The bandgap of PbTaSe2 is 0 eV, as it is metallic.

What is the bandgap of Hg3TaF6? It has none, as it is a metal.

Consider strontium tantalum oxynitride, which has a bandgap of 2.1 eV.

Ta4AlC3 is metallic, so its bandgap is 0 eV.